Reported measurements

SrTiO3 (16O (normal isotope) crystal, 1 bar, 293 K) by measurement -> static permittivity 328
LiNbO3 (clamped, congruent, doped 1 mol% ZrO2, along c, 298 K) by measurement -> static permittivity 30
Ce2S3 (I-43d, Th3P4 type) by measurement -> static permittivity 19
SmTiTaO6 (ceramic, aeschynite, at microwave frequency) by measurement -> static permittivity 41.8
CaF2 (500 Hz to 100 GHz, 300 K) by measurement -> static permittivity 6.81
La5Zn0.5Ti3.5O15 (ceramic, microwave frequency) by measurement -> static permittivity 37.7
TiO2 (P42/mnm, film, rutile, 20 nm ALD film, Pt top and RuO2 bottom electrode, O2 annealed, 298 K) by measurement -> static permittivity 144
CaF2 (audio frequency) by measurement -> static permittivity 6.85
BaTiO3 (ceramic, poled ceramic, along poling axis, constant stress (free)) by measurement -> static permittivity 1700
BaTiO3 (along [001]) by measurement -> static permittivity 130
Si3N4 (ceramic, at 1 MHz, 298 K) by measurement -> static permittivity 6.1
Sr(Li0.25Nb0.75)O3 (ceramic, perovskite, microwave frequency) by measurement -> static permittivity 40
S (orthorhombic, static, along a) by measurement -> static permittivity 3.65
Ba4Nd7.9333Bi1.4Ti18O54 (ceramic, at microwave frequency) by measurement -> static permittivity 93.68
BaMgF4 (along b) by measurement -> static permittivity 8.24
PbZn0.31Nb0.62Ti0.07O3 (rhombohedral perovskite, constant stress, poled along [011], along [011]) by measurement -> static permittivity 3180